Laboratory data

Na12Al12Si12O48(H2O)27 (Fm-3c, Linde A zeolite) | measured | unit cell a = 24.6 Å
Pb2Cu(PO4)(CrO4)(OH) (vauquelinite) | measured | unit cell a = 13.754 Å, b = 5.806 Å, c = 9.563 Å
YS2 (YS2 type, tetragonal) | measured | unit cell a = 7.71 Å, c = 7.89 Å
Hg2PbS2I2 (tetragonal) | measured | unit cell a = 13.501 Å, c = 4.593 Å
Cs4SiTe4 (cubic) | measured | unit cell a = 15.081 Å
Sc7Cl12B (R-3) | measured | unit cell a = 13.014 Å, c = 8.899 Å
NiO (Fm-3m, NaCl type) | measured | unit cell a = 4.2 Å
TiC (fcc) | measured | unit cell a = 4.327 Å